By experiment, one obtains for Ga2Te3 (F-43m, sphalerite, lattice part, 300 K) a thermal conductivity of 0.469 W/(m K).